| compound | formation enthalpy [kJ/mol], experimental |
|---|---|
| NbI5 (298 K) | -270 |
| Na2B4O7(H2O)10 (298 K) | -6292 |
| Na5P3O10 | -4399.1 |
| NaB3O5 (monoclinic, 298 K) | -2299.1 |
| Co2C (298 K) | 16.7 |
| PuF3 (hexagonal) | -1552 |
| ZnSe (α, from 693-825 K data, 298 K) | -177.5 |
| ScH2 | -208 |